Reported measurements

[experimental] SnS2 (film, n-type, sulphurised Sn film, highest sulphurisation temperature): optical gap = 2.45 eV
[experimental] CdTe (approximate value, optical transmission): optical gap = 1.45 eV
[experimental] Ba0.7Sr0.3TiO3 (film, direct, 8.8 nm mean grain size, on SiO2/Si, Tauc plot): optical gap = 4.2 eV
[experimental] Sb2Se3 (film, stibnite type, approximate, UV-Vis absorption): optical gap = 1.2 eV
[experimental] ZnO (P63mc, film, wurtzite, doped with 3 wt.% Co, direct, absorbance Tauc plot): optical gap = 3.3 eV
[experimental] As2Se3 (amorphous, film, 250 nm film, Tauc-Lorentz fit, spectroscopic ellipsometry): optical gap = 1.75 eV
[experimental] K0.3MoO3 (blue bronze, Peierls gap of the semiconducting state below the 180 K metal-semiconductor transition, optical reflectance): optical gap = 0.15 eV
[experimental] TiO2 (P42/mnm, film, rutile, direct Tauc plot, 1.1 um chemical bath film, 35 h deposition, Tauc plot): optical gap = 3.14 eV
[experimental] In2O3 (Ia-3, film, 3.2e+19 carriers per cm³, bixbyite, undoped, sputtered at 200 C, oxygen-deficient, optical transmission): optical gap = 3.64 eV
[experimental] Fe2O3 (R-3c, film, hematite, direct transition assumed, CVD film grown 22 cm from precursor, Tauc plot): optical gap = 2.16 eV
[experimental] HfO2 (film, ion-beam sputtered, deposition run 9 of 9, highest gap, spectrophotometry): optical gap = 5.02 eV
[experimental] Bi2Te2Se (optical transmission, in the basal plane, 300 K): optical gap = 0.29 eV
[experimental] In2O3 (film, direct, electron-beam evaporated, approximate, optical absorption extrapolation): optical gap = 3.6 eV
[experimental] MoO3 (Pnma, film, α, orthorhombic, direct Tauc plot, polycrystalline, annealed in oxygen at 673 K, transmittance): optical gap = 3.2 eV
[experimental] PbS (edge taken at absorption coefficient about 100 cm-1, low resolution, optical transmission, 298 K): optical gap = 0.39 eV
[experimental] SnO2 (film, p-type, Al-doped): optical gap = 4.1 eV